- NaTl2Co(NO2)6 (J2_1 or related): unit cell (lab-measured) a = 10.27 Å
- Fe53Cr47 (P42/mnm, sigma): unit cell (lab-measured) a = 8.791 Å
- Zn0.77Cd0.23Se0.98Te0.02 (film, epitaxial layer, 298 K): unit cell (lab-measured) a = 5.736 Å
- Li3N (P6/mmm): unit cell (lab-measured) a = 3.665 Å, c = 3.889 Å
- FeSe2 (orthorhombic): unit cell (lab-measured) a = 4.844 Å, b = 5.736 Å, c = 3.595 Å
- EuBa2Cu3O6.5 (minority-phase crystallite, oxygen deficiency about 0.5, 300 K): unit cell (lab-measured) a = 3.82 Å, b = 3.871 Å
- Sr12Al14O33 (12CaO·7Al2O3 type, 298 K): unit cell (lab-measured) a = 12.325 Å
- SrNa0.5Os0.5O3 (perovskite, pseudocubic subcell, cube root of volume per formula unit): unit cell (lab-measured) a = 4.065 Å
- Ca10(PO4)6F2 (P63/m, apatite): unit cell (lab-measured) c = 6.889 Å
- PbNi3(P2O7)2: unit cell (lab-measured) a = 7.419 Å, b = 9.455 Å, c = 7.676 Å
- LaNiO3 (pseudocubic cell, 293 K): unit cell (lab-measured) a = 3.84 Å
- Na5Mo(CN)7(H2O)10: unit cell (lab-measured) a = 16.527 Å, b = 8.355 Å, c = 8.324 Å
- CuSc3Sn3Se11 (cubic): unit cell (lab-measured) a = 10.883 Å
- Ce0.77Sm0.23O1.885 (Fm-3m, powder, fluorite): unit cell (lab-measured) a = 5.433 Å
- AgUF6 (tetragonal): unit cell (lab-measured) a = 5.42 Å, c = 7.95 Å
- Nb6Co16Ge7 (Fm-3m, G phase, Mg6Mn23 type): unit cell (lab-measured) a = 11.476 Å